composition & method & formation enthalpy [kJ/mol] \\
\hline
TeO2 (orthorhombic) & experiment & -323 \\
MoO3 (298 K) & experiment & -745 \\
PbMoO4 (wulfenite, 298.15 K) & experiment & -1051.9 \\
ZnF2 (tetragonal, 298 K) & experiment & -764.4 \\
RbHSO4 (298 K) & experiment & -1145 \\
CdTe (cubic, 298 K) & experiment & -100.8 \\
CoSi2 & experiment & -102.9 \\
CsBrO3 (hexagonal) & experiment & -376 \\